[measured] AgBr (cubic, 293 K): refractive index = 2.3
[measured] SiC (at 589 nm, moissanite, along c): refractive index = 2.7
[measured] BP (at 632.8 nm, 298 K): refractive index = 3
[measured] LiNbO3 (at 532 nm, in the basal plane): refractive index = 2.3
[measured] Si (at 4000 nm): refractive index = 3.4
[measured] (Zr(SO4)2)2(H2O)3 (at 589 nm, monoclinic, greatest principal value): refractive index = 1.7
[measured] KClO4 (at 656.3 nm, greatest principal value): refractive index = 1.5
[measured] Te (at 627 nm, along c): refractive index = 6.2
[measured] CaMg0.6Al0.8Si1.6O6 (at 589 nm, clinopyroxene, least principal value): refractive index = 1.7
[measured] Cs2SeO4: refractive index = 1.6
[measured] ZnS (at 589 nm, sphalerite): refractive index = 2.4
[measured] As2S3 (amorphous, at 10000 nm): refractive index = 2.4
[measured] ZnO (at 436 nm, in the basal plane, 293 K): refractive index = 2.1
[measured] Ca(UO2)2(PO4)2(H2O)12 (at 589 nm, least principal value): refractive index = 1.6
[measured] BaCO3 (at 589.6 nm, witherite (γ), middle principal value): refractive index = 1.7
[measured] SrCO3 (at 589 nm, least principal value, 298 K): refractive index = 1.5